Task: give the experimental result for Co2SiO4 (Pnma, olivine, to modified spinel, at 1200 C, 1473 K).
Answer: transition pressure 74 kbar

Q: What transition pressure has been measured for NiSO4 (II, to NiSO4 III, read from phase diagram, 593 K)?
A: 25 kbar.

Task: give the experimental result for SmS (to collapsed phase, Sm valence transition).
Answer: transition pressure 6.5 kbar

Task: give the experimental result for K0.82Na0.18AlSi3O8 (C2/m, monoclinic, Al,Si disordered, to triclinic C-1, approximate).
Answer: transition pressure 18 kbar

Task: give the experimental result for NiSO4 (III, to NiSO4 IV, read from phase diagram, 573 K).
Answer: transition pressure 37 kbar

Q: What transition pressure has been measured for InAs (F-43m, zinc blende, to rock salt)?
A: 77 kbar.

Q: What transition pressure has been measured for Ce (α', to body-centred tetragonal phase)?
A: 122 kbar.

Task: give the experimental result for Ba (Im-3m, bcc, to hcp, 298 K).
Answer: transition pressure 53.3 kbar